Experimental results

When MnF2 (tetragonal, 4.2 K) is measured, the magnetic order is antiferromagnetic.
Researchers measured NaCrO2 and found that its magnetic order is antiferromagnetic.
Researchers measured Ni2MnGa0.68Al0.32 (Fm-3m, L2_1) and found that its magnetic order is ferromagnetic.
Researchers measured CrTe3 (monolayer, MBE-grown) and found that its magnetic order is antiferromagnetic.
When SmCrO3 (Pnma) is measured, the magnetic order is antiferromagnetic.
When Ni2MnGa0.7Fe0.3 (martensite) is measured, the magnetic order is ferromagnetic.
Researchers measured HoMo6S8 (powder, Chevrel phase, ground state, below re-entrant superconducting transition) and found that its magnetic order is ferromagnetic.
Researchers measured Tb (below 221 K; helical from 221 to 229 K) and found that its magnetic order is ferromagnetic.
When SmBa2Cu3O6.5 (rare-earth moment ordering) is measured, the magnetic order is antiferromagnetic.
Researchers measured RbCoF3 (G-type) and found that its magnetic order is antiferromagnetic.
When CoCO3 (canted, weak ferromagnetism) is measured, the magnetic order is antiferromagnetic.
Researchers measured CeB6 (zero field, wave vectors [1/4,1/4,0] and [1/4,1/4,1/2]) and found that its magnetic order is antiferromagnetic.
Researchers measured Ca3Fe2Si3O12 (Ia-3d, andradite garnet, mutually canted sublattices) and found that its magnetic order is antiferromagnetic.
Researchers measured La0.65Ca0.3K0.05MnO3 (Pnma, polycrystal, orthorhombic perovskite) and found that its magnetic order is ferromagnetic.
When Ho(Rh0.7Ir0.3)4B4 (inferred from anomaly shape, two transitions) is measured, the magnetic order is antiferromagnetic.
Researchers measured DyBaMn2O6 (A-site-ordered double perovskite) and found that its magnetic order is antiferromagnetic.
Researchers measured PuPt2 (Fd-3m, MgCu2 type, weak) and found that its magnetic order is ferromagnetic.
When MnFe2O4 (298 K) is measured, the magnetic order is ferrimagnetic.
Researchers measured Sm2NiMnO6 (P21/c, ceramic, monoclinic double perovskite) and found that its magnetic order is ferromagnetic.
When La0.8Ca0.2MnO3 (20 K) is measured, the magnetic order is ferromagnetic.
Researchers measured Ni50.4Mn24.6Ga25.0 and found that its magnetic order is ferromagnetic.
Researchers measured CeVO3 and found that its magnetic order is antiferromagnetic.
Researchers measured Cr2Ge2Te6 (monolayer) and found that its magnetic order is ferromagnetic.
When CuK2Cl4(H2O)2 is measured, the magnetic order is ferromagnetic.